Values from experiment

Experiments find that InAs (F-43m, at 619.9 nm, zincblende, derived from measured dielectric function) has a reflectance of 37 %.
Experiments find that Cu9S5 (at 540 nm, digenite, natural mineral, polished section) has a reflectance of 21.3 %.
Experiment gives Fe2O3 (at 500 nm, α) a reflectance of 29 %.
Experiments find that GaSb (at 619.9 nm, 300 K) has a reflectance of 48.7 %.
Experiment gives NiTeSe (P-3m1, at 640 nm, kitkaite, R2, higher of the anisotropic pair) a reflectance of 63.2 %.
Experiments find that Cu3AsSe3 (Fd-3m, at 580 nm, mgriite) has a reflectance of 27 %.
Experiments find that Zn (at 589 nm, in the basal plane) has a reflectance of 80.5 %.
Experiments find that NiAs2 (rammelsbergite, white light (3050 K source), relative to pyrite 54.5%, mean over orientations, 298 K) has a reflectance of 59 %.
Experiment gives AlAg2 (at 546 nm) a reflectance of 72 %.
Experiment gives Te (at 700 nm, tellurium, R1 of bireflectance pair, polished section) a reflectance of 51.6 %.
Experiments find that MnO(OH) (at 420 nm, manganite, minimum) has a reflectance of 18 %.
Experiment gives Ir (at 10000 nm, polished, near-normal incidence) a reflectance of 95.8 %.
Experiment gives Ir (at 556 nm, cubic, natural mineral grain) a reflectance of 82.1 %.
Experiment gives Ge (amorphous, approximate, low-energy limit (photon energy near zero)) a reflectance of 36 %.
Experiments find that Cu (film, at 10000 nm, freshly evaporated mirror coating) has a reflectance of 98.8 %.
Experiment gives SbAs (R-3m, at 640 nm, stibarsen, R2 of bireflectance pair, polished section) a reflectance of 65.8 %.
Experiments find that Al2SiO5 (at 10000 nm, andalusite, smooth surface) has a reflectance of 13 %.
Experiment gives Cu5FeS4 (bornite, rounded value) a reflectance of 18.5 %.
Experiments find that Sb2S3 (at 400 nm, stibnite, cleavage surface) has a reflectance of 52 %.
Experiments find that MnO(OH) (P21/c, at 470 nm, manganite, γ, maximum over polarisation) has a reflectance of 23.9 %.
Experiment gives Pb9As4S15 (at 600 nm, gratonite, mean over grains, unpolarised, in air) a reflectance of 36.6 %.
Experiments find that Fe (at 9000 nm) has a reflectance of 94 %.
Experiment gives FeTiO3 (at 546 nm, ilmenite, natural mineral, in the basal plane) a reflectance of 20.1 %.
Experiment gives Pd3HgTe3 (at 589 nm, temagamite, R2) a reflectance of 55 %.